## Ca (standard enthalpy of atomization at 298 K, 298 K)
Lab-measured results
cohesive energy: 178 kJ/mol

## Co (sublimation energy at 298 K, 298 K)
Lab-measured results
cohesive energy: 425 kJ/mol

## Al (enthalpy of atomisation at 298.15 K, 298 K)
Lab-measured results
cohesive energy: 333 kJ/mol

## Sr (standard atomisation enthalpy at 298 K, 298 K)
Lab-measured results
cohesive energy: 164 kJ/mol